Measured properties

Bi0.2La0.4Sr0.4MnO3 (ceramic, tetragonal perovskite-type) | experimental | Curie temperature 100 °C
Ni0.68Fe0.32 (nominal 68% Ni) | experimental | Curie temperature 606 °C
CrO2 | experimental | Curie temperature 130 °C
Y3Fe4GaO12 (garnet) | experimental | Curie temperature 167 °C
Fe3Pt (atomically disordered) | experimental | Curie temperature 17 °C
Fe2O3 (hematite (α), weak ferromagnetism) | experimental | Curie temperature 678 °C
Fe3O4 (magnetite) | experimental | Curie temperature 555 °C
Fe4N (ordered face-centred) | experimental | Curie temperature 490 °C
MnSb (P63/mmc, NiAs type) | experimental | Curie temperature 283 °C
BaNiFe17O27 | experimental | Curie temperature 523 °C
BeFe2O4 | experimental | Curie temperature 190 °C
Fe67Al25Cr8 (Fm-3m, D03, approximate, annealed 48 h at 475 C) | experimental | Curie temperature 290 °C